Laboratory data

- NbSe3 (P21/m, NbSe3 type, monoclinic, Nb II-Se(8), cap, for Nb-Se): bond length (measured) 2.949 Å
- NiZr (amorphous, for Zr-Zr): bond length (measured) 3.32 Å
- Sr2Si5N8 (Pmn21, shortest Sr(1)-N bond, Sr(1)-N(5), for Sr-N): bond length (measured) 2.57 Å
- FeP4 (C2221, orthorhombic high-pressure, average, P atoms with two P neighbours, for P-P): bond length (measured) 2.266 Å
- MnFe2O4 (Fd-3m, spinel, tetrahedral site, 15% Fe on site, for Mn-O): bond length (measured) 2.012 Å
- Rh (for Rh-Rh): bond length (measured) 2.684 Å
- CuIr2S4 (Fd-3m, cuproiridsite, tetrahedral site, for Cu-S): bond length (measured) 2.303 Å
- CaAl2Si2O8 (primitive anorthite, shortest cation-oxygen distance, Ca(z) site, for Ca-O): bond length (measured) 2.333 Å
- NaNH4HPO4(H2O)4 (average P-O bond length, for P-O): bond length (measured) 1.541 Å
- YBa2Cu3O6.66 (Pmmm, powder, orthorhombic, Y-O2 bond, for Y-O, 296 K): bond length (measured) 2.41 Å
- MnF2 (P42/mnm, rutile, for Mn-F, 298 K): bond length (measured) 2.1 Å
- U2AlCo3 (P63/mmc, MgZn2 type, for U-U): bond length (measured) 3.11 Å